Measured properties

Task: give the experimental result for As2S2 (realgar, lithium light, greatest principal value, 298 K).
Answer: refractive index 2.61

Q: What refractive index has been measured for CsBF4 (at 589.6 nm, orthorhombic)?
A: 1.35.